Ni (at 1600 nm, polished, measured in air, 294 K) by measurement -> reflectance 77 %
Cu (at 1060 nm) by measurement -> reflectance 98 %
Cu (film, at 400 nm, freshly evaporated mirror coating, normal incidence) by measurement -> reflectance 48 %
Hg3CrO4S2 (P21/c, at 589 nm, edoylerite, lower of two polarisations) by measurement -> reflectance 16 %